## (Cu0.75Mo0.25)Sr2(Ce0.75Y0.25)4Cu2O13 (I4/mmm, highest Tc, O13+delta)
Lab-measured results
superconducting temperature: 55 K

## Zr (P63/mmc, A3)
Lab-measured results
superconducting temperature: 0.546 K

## Mo64Ru16P20 (amorphous, liquid-quenched)
Lab-measured results
superconducting temperature: 7.31 K

## Rh17S15 (Pm-3m, miassite)
Lab-measured results
superconducting temperature: 5.4 K

## Nb3Ge (film, A15, midpoint, sputtered at 975 C table temperature, contains some disordered second phase)
Lab-measured results
superconducting temperature: 22.2 K

## Mo (bcc)
Lab-measured results
superconducting temperature: 1 K

## Hg0.7Cr0.3Sr2Ca3Cu4O10.15 (polycrystal, 1234, onset, nominal starting composition, high-pressure synthesised)
Lab-measured results
superconducting temperature: 64 K

## C2Y (tetragonal)
Lab-measured results
superconducting temperature: 3.75 K

## LiFeAs
Lab-measured results
superconducting temperature: 20 K

## RuSr1.5Ca0.5PbCu2O8 (polycrystal, 1212 type, tetragonal, zero resistance, oxygen-deficient (8-delta), annealed at 850 C)
Lab-measured results
superconducting temperature: 10 K

## NbN (Fm-3m, sodium chloride)
Lab-measured results
superconducting temperature: 15.5 K

## Bi2Sr2CaCu2O8 (Bi2212, doped with 3 at.% Ni)
Lab-measured results
superconducting temperature: 77 K

## Ag1.6Mo6S8 (R-3, Chevrel phase)
Lab-measured results
superconducting temperature: 9.1 K

## TlBa2Ca3Cu4O10.5 (Tl1234, mid-resistance)
Lab-measured results
superconducting temperature: 121 K

## LaRu2Os2P12 (filled skutterudite, onset, HPHT-synthesised)
Lab-measured results
superconducting temperature: 7 K

## DyBa2Cu3O7 (film, MBE film on (100) substrate printed as Zr)
Lab-measured results
superconducting temperature: 87 K

## SrTiO3 (electron-doped, maximum over doping; undoped is insulating)
Lab-measured results
superconducting temperature: 0.5 K

## (V0.5Nb0.5)2.4Mo0.6Al0.5Ga0.5 (Pm-3n, A15)
Lab-measured results
superconducting temperature: 8.9 K

## CeCu2Si2 (zero magnetic field)
Lab-measured results
superconducting temperature: 0.51 K

## PrO0.5F0.5BiS2
Lab-measured results
superconducting temperature: 3.7 K

## Ca2InN
Lab-measured results
superconducting temperature: 0.6 K

## Bi2Sr2CaCu2O8 (film, 2212, zero resistance, plasma-enhanced halide CVD film on sapphire)
Lab-measured results
superconducting temperature: 70 K

## Tl2Ba2Ca2Cu3O10 (2223, approximate)
Lab-measured results
superconducting temperature: 125 K

## Eu1.84Ce0.16CuO4 (I4/mmm, polycrystal, T' tetragonal, onset, Ar-annealed, oxygen content nominal)
Lab-measured results
superconducting temperature: 13 K